Laboratory data

compound & method & hole mass [m_e] \\
\hline
SnS (approximate, along c) & experiment & 1 \\
GaAs (F-43m, zincblende, heavy hole, along [111]) & experiment & 0.75 \\
ZnSe (F-43m, zincblende, heavy holes) & experiment & 0.75 \\
GaAs (4.6e+19 carriers per cm³, heavily doped p-type, 300 K) & experiment & 0.28 \\
Cu3SbSe4 (1e+19 carriers per cm³, p-type, 298 K) & experiment & 0.73 \\
SnTe (3.6e+20 carriers per cm³, cyclotron mass, <100> pockets, p-type) & experiment & 0.094 \\
Si (single effective mass) & experiment & 0.5 \\
Si (Fd-3m, diamond, 300 K) & experiment & 0.52 \\